Laboratory data

Measurements on I (I4/mmm, bct (I4/mmm), to fcc (Fm3m)) yield a transition pressure of 55 GPa. Measurements on Na3As (P63/mmc, powder, α, Na3As type, to cubic β, BiLi3 type) yield a transition pressure of 3.6 GPa. By experiment, one obtains for Fe (Im-3m, bcc, to hcp epsilon phase) a transition pressure of 14 GPa. By experiment, one obtains for (GaSb)0.73(Ge2)0.27 (amorphous, to crystalline, discontinuous crystallization under hydrostatic pressure) a transition pressure of 4.7 GPa. Measurements on Eu (to Eu-IV, 300 K) yield a transition pressure of 32 GPa. By experiment, one obtains for CuCl (tetragonal, to NaCl structure) a transition pressure of 8 GPa. Measurements on HgAl2Se4 (I-4, defect chalcopyrite, to disordered NaCl-type structure, from vanishing of Raman spectrum) yield a transition pressure of 13 GPa. By experiment, one obtains for NaNO2 (423 K) a transition pressure of 1.7 GPa. By experiment, one obtains for LuH3 (hcp, to fcc) a transition pressure of 12 GPa. By experiment, one obtains for Pb (to hcp, 300 K) a transition pressure of 14 GPa. Measurements on I (molecular, to monatomic metal-like structure) yield a transition pressure of 21 GPa. Measurements on CeAl2 (Fd-3m, powder, C15 Laves, to tetragonal structure, approximate, inferred from peak broadening, helium pressure medium) yield a transition pressure of 20 GPa.